Laboratory data

Pb3Ge(SO4)2(OH)6(H2O)3 (P-62c, fleischerite, measured specific gravity) was studied experimentally, and its density equals 4.55 g/cm³.